Values from experiment

Q: What highest zone-centre phonon has been measured for RuO2 (P42/mnm, rutile, B2g, highest of Raman-active modes only)?
A: 715 cm⁻¹.